Reported measurements

- AgSbS2: melting point (experimental) 514 °C
- CrO3 (begins to decompose on melting): melting point (experimental) 198 °C
- LiH (approximate, under hydrogen at about 7-18 kgf/cm2): melting point (experimental) 692 °C
- Zn: melting point (experimental) 420 °C
- NbBr5: melting point (experimental) 254 °C
- ZrO2 (cubic): melting point (experimental) 2690 °C
- Ca2SiO4 (belite): melting point (experimental) 2130 °C
- NiSi2 (after solid-state transformation at 981 C): melting point (experimental) 993 °C
- Na2Cr2O7: melting point (experimental) 357 °C
- MgFe2O4 (magnesioferrite): melting point (experimental) 1760 °C
- MoO3 (nonstoichiometric compound): melting point (experimental) 795 °C
- H3PO4 (P21/c): melting point (experimental) 42 °C
- SiO2 (tridymite): melting point (experimental) 1670 °C
- TiPt (Pm-3m, β, CsCl type, congruent): melting point (experimental) 1830 °C
- UO2Cl2 (in HCl/Cl2 atmosphere): melting point (experimental) 578 °C
- LiLuF4 (I41/a, scheelite): melting point (experimental) 794 °C
- Sb (freezing point, IPTS-68 scale): melting point (experimental) 631 °C
- B20H16: melting point (experimental) 199 °C
- IO2F3: melting point (experimental) 41 °C
- Ag1.75InSb5.75Se11 (monoclinic, congruent): melting point (experimental) 581 °C
- FeO (Fm-3m): melting point (experimental) 1360 °C
- RbZrF5: melting point (experimental) 423 °C
- Nb2O5 (monoclinic): melting point (experimental) 1460 °C
- Si(SiCl3)4: melting point (experimental) 345 °C
- SmF3 (hexagonal): melting point (experimental) 1310 °C
- WC (incongruent, W2C eutectic and C found after melting): melting point (experimental) 2840 °C
- SF2O (triple point): melting point (experimental) -130 °C
- Pt: melting point (experimental) 1770 °C
- K0.22Sr0.78Nb1.78O5.34 (TPTB-type, congruent): melting point (experimental) 1490 °C
- Ni3BaF8 (incongruent): melting point (experimental) 1000 °C
- SiF4 (triple point, 1320 Torr): melting point (experimental) -90 °C
- TaN (hexagonal): melting point (experimental) 2980 °C